Measured properties

Experiment gives H3PO4(H2O)0.5 a unit cell of a = 7.94 Å, b = 12.94 Å. Experiment gives Ba10(ReO5)6Br2 (P63cm, apatite) a unit cell of a = 10.967 Å, c = 7.79 Å. Experiments find that NH4ScF4 (TlAlF4-related) has a unit cell of a = 4.06 Å, c = 6.67 Å. Experiment gives Pb5(AsO4)3Cl (clinomimetite, monoclinic) a unit cell of a = 10.18 Å, b = 7.46 Å, c = 20.372 Å. Experiments find that V3B4 (orthorhombic) has a unit cell of a = 3.036 Å, b = 13.21 Å, c = 2.992 Å. Experiments find that Mg3Ti4(PO4)6 has a unit cell of a = 6.931 Å, b = 7.962 Å, c = 9.43 Å. Experiments find that Co2MnGe (Fm-3m, Cu2MnAl type) has a unit cell of a = 5.745 Å. Experiments find that Mg2.11Al0.31Fe0.53Ti0.05Sb0.01BO5 (ludwigite) has a unit cell of a = 9.232 Å, b = 12.225 Å, c = 2.997 Å.